Experimental results

## Pb (given as specific gravity, 293 K)
Lab-measured results
density: 11 g/cm³

## Mo2B5 (theoretical density)
Lab-measured results
density: 7.5 g/cm³

## Cu2SnS3 (cubic, directly measured)
Lab-measured results
density: 4.7 g/cm³

## B4H10 (solid)
Lab-measured results
density: 0.7 g/cm³